Experimental results

formula, source, Vickers hardness [kgf/mm²]
"Cr3C2 (film, orthorhombic)", measured, 1300
"TiC (face-centred cubic, HV0.1)", measured, 3200
"Cr (99.99% pure, iodide-process)", measured, 130
"Sn (100 g load, mechanically polished)", measured, 6.4
"CuMn6SiO12 (I41/acd, abswurmbachite, average, 25 g load, natural grains)", measured, 920
"Mo (polycrystal, plasma e-beam melted ingot; 49 ppm O, 3.2 ppm H)", measured, 143
"Fe (Im-3m, film, bcc, electrodeposited, chloride bath 70 C, 2.5 A/dm2, as-deposited)", measured, 170
ZrO2, measured, 1150